Values from experiment

formula, source, unit cell
"Be2Fe (P63/mmc, MgZn2 type (C14), β form)", measured, "a = 4.212 Å, c = 6.853 Å"
"Pd (Fm-3m, synthetic)", measured, a = 3.89 Å
Co2HfSn (Heusler), measured, a = 6.227 Å
NH4PO3 (orthorhombic), measured, c = 12.75 Å
"Fe0.55Mn0.362Al0.075C0.01Cu0.003 (Fm-3m, polycrystal, fcc austenite, 298 K)", measured, a = 3.643 Å
"Ru2Th (Fd-3m, C15 Cu2Mg type)", measured, a = 7.651 Å
"Ti0.5Re0.5 (Im-3m, bcc (βTi))", measured, a = 3.104 Å
"Ba3CoRu2O9 (powder, orthorhombic 6H perovskite, 2 K)", measured, "a = 5.746 Å, b = 9.918 Å, c = 14.086 Å"
YbBa2Cu3O6.71 (orthorhombic), measured, "a = 3.799 Å, b = 3.873 Å, c = 11.65 Å"
Ga2Sn2S5 (orthorhombic), measured, c = 10.893 Å
"Mn2Ce(AsO4)(OH)4 (retzian-(Ce), natural, Ce partly replaced by other rare earths)", measured, "a = 5.67 Å, b = 12.03 Å, c = 4.863 Å"
CoSc3C4, measured, "a = 3.393 Å, b = 4.373 Å, c = 11.989 Å"
"Cr7C3 (P31c, hexagonal)", measured, "a = 13.98 Å, c = 4.52 Å"
"SmRh2 (Fd-3m, MgCu2 type, Rh-rich)", measured, a = 7.492 Å
Y3Ni2 (P41212), measured, "a = 7.104 Å, c = 36.597 Å"
Ga2GeSnSe6 (orthorhombic), measured, "a = 47.195 Å, b = 7.521 Å, c = 12.183 Å"
"In0.2Mo6Se6 (M2Mo6X6 type, hexagonal)", measured, "a = 8.399 Å, c = 4.478 Å"
"Mg1.6Fe0.8Ti0.6O4 (Fd-3m, polycrystal, spinel, quenched from 900 C)", measured, a = 8.413 Å
Cd (hP2), measured, a = 2.98 Å
CsMnF4(H2O)2 (refined in C2; C2/c also reported), measured, "a = 11.891 Å, b = 6.589 Å, c = 10.558 Å"
AmBr3(H2O)6, measured, "a = 9.955 Å, b = 6.738 Å, c = 8.166 Å"
NaCa2Fe5Al2Si6O22(OH)2 (hastingsite), measured, "a = 9.98 Å, b = 18.15 Å, c = 5.32 Å"
"PdO (P42/mmc, PtS type)", measured, "a = 3.03 Å, c = 5.32 Å"
"NdN (Fm-3m, NaCl type)", measured, a = 5.151 Å